Experimental results

TlSr2.3Er0.7Cu2O7 (P4/mmm, 1212, 0.17 holes per Cu, 290 K) | measured | Seebeck coefficient 75 μV/K
Pb0.98Na0.02Te(MgTe)0.01 (1.1e+20 carriers per cm³, p-type, 298 K) | measured | Seebeck coefficient 80 μV/K
Rh (373 K) | measured | Seebeck coefficient 1.2 μV/K
Au (Fm-3m, fcc) | measured | Seebeck coefficient 1.72 μV/K
LaS | measured | Seebeck coefficient -11.98 μV/K
TbB12 (polycrystal, sintered, 14 to 20% porosity, 300 K) | measured | Seebeck coefficient -2.8 μV/K
Bi0.36Sb1.64Te3 (R-3m, polycrystal, p-type, 2.87-3.86e19 holes per cm3 across series, melt-spun at 4000 rpm, trace Te, 298 K) | measured | Seebeck coefficient 191 μV/K
Au3Cu (Fm-3m, disordered fcc (A1), 298 K) | measured | Seebeck coefficient 0.5 μV/K
TiSi2 | measured | Seebeck coefficient 5.2 μV/K
VN0.93 | measured | Seebeck coefficient -2 μV/K
Fe2TiO5 (Cmcm, 1e+15 carriers per cm³, pseudobrookite, n-type) | measured | Seebeck coefficient -132 μV/K
Pr5Si3 | measured | Seebeck coefficient -3.9 μV/K
Ti5O (1400 K) | measured | Seebeck coefficient -7.8 μV/K
Mo3Ge | measured | Seebeck coefficient -5.1 μV/K
Yb0.21Fe0.35Co3.65Sb12.4 (Im-3, 3.2e+20 carriers per cm³, filled skutterudite, n-type, 300 K) | measured | Seebeck coefficient -101.3 μV/K
Na0.7CoO2 (300 K) | measured | Seebeck coefficient 100 μV/K